Experimental results

## Be3Al2Si6O18 (at 589 nm, beryl, mean of ordinary and extraordinary)
Experimental results
refractive index: 1.56